Laboratory data

ZrC (298 K) | experimental | Seebeck coefficient -12.7 μV/K
Au (373 K) | experimental | Seebeck coefficient 2.2 μV/K
Bi0.95Sb0.05 (n-type, undoped semimetal, along c, 300 K) | experimental | Seebeck coefficient -110 μV/K
Mn (older Pb reference scale, 200 K) | experimental | Seebeck coefficient -8.5 μV/K
Al (Fm-3m, fcc, 273 K) | experimental | Seebeck coefficient -1.6 μV/K
Sb2Te3 (1.3e+20 carriers per cm³, p-type, in the basal plane, 298 K) | experimental | Seebeck coefficient 69 μV/K
Sb (bulk) | experimental | Seebeck coefficient 36 μV/K
Ni3Al (polycrystal, annealed, residual resistivity 2.44 uohm cm, 300 K) | experimental | Seebeck coefficient 5 μV/K
Bi2S3 (polycrystal, 4.8e+19 carriers per cm³, n-type, doped with 1.5 mol% PbBr2, contains nanoprecipitates, 298 K) | experimental | Seebeck coefficient -161.3 μV/K
CdIn2Se4 (n-type, Hall coefficient -0.5 cm3/C, 300 K) | experimental | Seebeck coefficient -100 μV/K
Mn (150 K) | experimental | Seebeck coefficient -7 μV/K
Pt (older Pb reference scale, 300 K) | experimental | Seebeck coefficient -5.14 μV/K
K (100 K) | experimental | Seebeck coefficient -5.2 μV/K
Tl2Ba2Ca0.95Y0.05Cu1.88Co0.12O8 (ceramic, Tl-2212, nominal cations, 300 K) | experimental | Seebeck coefficient 11.5 μV/K
Ni0.76Al0.24 (500 K) | experimental | Seebeck coefficient 7.9 μV/K
Tb (older Pb reference scale, 300 K) | experimental | Seebeck coefficient -1.2 μV/K
CdIn2Se1.6Te2.4 (n-type, samples with 5.9e17 to 1.34e18 electrons per cm3, 300 K) | experimental | Seebeck coefficient -300 μV/K
Zr (273 K) | experimental | Seebeck coefficient 9.5 μV/K
Mo2C | experimental | Seebeck coefficient -1.9 μV/K
V (1000 K) | experimental | Seebeck coefficient 4.6 μV/K
Pb0.995Sn0.005Te0.847Se0.15I0.003 (Fm-3m, 2.1e+19 carriers per cm³, rock-salt, n-type, iodine-doped, 298 K) | experimental | Seebeck coefficient -88.5 μV/K
Mo (373 K) | experimental | Seebeck coefficient 8.6 μV/K
CuInSe2 (film, 1.7e+19 carriers per cm³, p-type, carrier density derived from thermopower, 315 K) | experimental | Seebeck coefficient 35.8 μV/K
Tl (323 K) | experimental | Seebeck coefficient 0.09 μV/K